Values from experiment

compound & method & diffusion coefficient [cm²/s] \\
\hline
CoO (chemical diffusion coefficient, Li-doped x=0.00513, in air, for Co, 1273 K) & experiment & 3.7e-07 \\
GeO2 (film, 1 atm N2, 10 s anneal, initial interface assumed abrupt, probably overestimated, for Ge, 873 K) & experiment & 1e-15 \\
GaAs (Be-doped, p-type, 3e18 cm-3 holes as grown, for Ga, 1323 K) & experiment & 1.46e-15 \\
Al (at melting point, for Al, 933 K) & experiment & 1.2e-08 \\
LiGa (β, self-diffusion, derived from chemical diffusion, Li-rich side (above about 48 at.% Li), for Li, 688 K) & experiment & 5e-07 \\
Si (n-type, doped with 1e20 cm-3 P, for Co, 1073 K) & experiment & 1.2e-07 \\
GaAs (Si-doped, n-type, 3e18 cm-3 electrons as grown, for Ga, 1145 K) & experiment & 3.67e-15 \\
Be (volume diffusion, 25 h anneal, for C, 620 K) & experiment & 2.8e-13 \\
Ge (for Cu, 1173 K) & experiment & 3e-05 \\
Fe (α, for Mo, 1073 K) & experiment & 7e-12 \\
ZnSe (approximate, for In, 1213 K) & experiment & 2e-12 \\
La2Ni0.8Co0.2O4 (K2NiF4 type, tracer self-diffusion, oxygen-hyperstoichiometric (O4+delta), for O, 998 K) & experiment & 4e-08 \\
La0.80Sr0.20MnO3 (tracer D*, 1 atm O2, for O, 973 K) & experiment & 3.1e-16 \\
CoO (at unit O2 pressure; varies as pO2^0.30, for Co, 1423 K) & experiment & 9e-09 \\
InP (for Zn, 803 K) & experiment & 1.07e-12 \\
La0.80Sr0.20MnO3 (tracer D*, 1 atm O2, for O, 1173 K) & experiment & 1.27e-12 \\